Laboratory data

composition	Curie-Weiss temperature (experimental) [K]
LiNi0.4Mn0.4Co0.2O2 (R-3m, powder, alpha-NaFeO2 type, Curie-Weiss fit above 150 K)	-86